Measured properties

CaAl2O4 (powder, monoclinic) | experimental | monoclinic angle β 90.19 °
Sr9Ga(PO4)7 | experimental | monoclinic angle β 132.75 °
CaB4O7 | experimental | monoclinic angle β 91.26 °
BaTlP3O9(H2O)1 (I) | experimental | monoclinic angle β 100.92 °
Ba2Ce2NaFeTi2Si8O26(OH)(H2O) (joaquinite-(Ce)) | experimental | monoclinic angle β 109.7 °
V2O3 (monoclinic, antiferromagnetic insulating phase) | experimental | monoclinic angle β 96.75 °
(NH4)2Ca(SO4)2(H2O) (koktaite) | experimental | monoclinic angle β 102.58 °
CsPr(SO4)2(H2O)4 (monoclinic) | experimental | monoclinic angle β 94.55 °
(PbS)1.14(NbS2)2 (monoclinic misfit layer, PbS sublattice) | experimental | monoclinic angle β 96.13 °
MgY4S7 (Y5S7 type) | experimental | monoclinic angle β 105.45 °
AlPO4 (monoclinic) | experimental | monoclinic angle β 117.82 °
Na2(NH4)4P6O18(H2O)2 | experimental | monoclinic angle β 101.87 °